Co0.83Fe2.17O4 was studied experimentally, and its density equals 5.29 g/cm³.